Measured properties

Experiments find that K2Pt(CN)4Br0.3(H2O)3 (Pt-Pt spacing along stacked-anion chain, for Pt-Pt) has a bond length of 2.9 Å. Experiment gives Ba3Al3P5 (R-3c, Ba3-P1 bond, for Ba-P) a bond length of 3.2 Å.